Values from experiment

Experiment gives Co3C (orthorhombic) a unit cell of a = 5.08 Å, b = 6.73 Å, c = 4.52 Å.
Experiment gives CoNiSb (hP6) a unit cell of a = 4 Å.
Experiments find that NaNH4SO4(H2O)2 (lecontite, phase I, 298 K) has a unit cell of a = 8.216 Å, b = 12.854 Å, c = 6.232 Å.
Experiment gives Al(OH)3 (bayerite) a unit cell of a = 4.72 Å, b = 8.68 Å, c = 5.06 Å.
Experiment gives Mo2Ni3P (P63/mmc, MgZn2 type) a unit cell of a = 4.688 Å, c = 7.601 Å.
Experiments find that CuAs2O4 (P42/mbc, trippkeite) has a unit cell of a = 8.592 Å, c = 5.573 Å.
Experiment gives Li (Im-3m, film, bcc, isotope Li-6, 300 K) a unit cell of a = 3.51 Å.
Experiment gives Pd0.184Zn0.816 (gamma-brass type) a unit cell of a = 9.11 Å.
Experiment gives Ca5Si6O16(OH)2(H2O)4 (11 A tobermorite) a unit cell of a = 11.3 Å, b = 7.3 Å, c = 22.6 Å.
Experiment gives Cs2NaBi(NO2)6 (J2_1 or related cubic structure) a unit cell of a = 11.17 Å.
Experiments find that Ag3PO4 (high-temperature cubic, high-temperature modification) has a unit cell of a = 7.72 Å.
Experiment gives SiO2 (α-tridymite) a unit cell of c = 81.864 Å.
Experiment gives Sr(Mn0.5Mo0.5)O3 (perovskite, (NH4)3FeF6 type) a unit cell of a = 7.98 Å.
Experiments find that AgMnPb3Sb5S12 (powder, uchucchacuaite, pseudoorthorhombic cell) has a unit cell of a = 12.67 Å, b = 19.34 Å, c = 4.38 Å.
Experiments find that Sn (I41/amd, β (white tin, A5)) has a unit cell of a = 5.831 Å, c = 3.182 Å.
Experiments find that Ru9Al3B8 has a unit cell of a = 9.078 Å, c = 2.913 Å.